Experimental results

| compound | saturation magnetostriction [10⁻⁶], experimental |
|---|---|
| Fe3O4 (Fd-3m, magnetite, inverse spinel, along [110], 298 K) | 57.1 |
| Y3Fe5O12 (garnet, along [111], 77 K) | -5.3 |
| Co0.04Fe1.96O3 (powder, cubic) | -15 |
| Mn0.85Fe2.15O4 (along [100], 77 K) | -15 |
| Fe (along [100]) | 25 |
| Fe2.82Ti0.18O4 (along [100], 290 K) | 47 |
| Y3Fe4.8Ga0.2O12 (along [100], 300 K) | -1.15 |
| Ni0.34Zn0.66Fe2O4 (ceramic) | -4 |
| Y3Fe5O12 (garnet, along [100], 300 K) | -1.4 |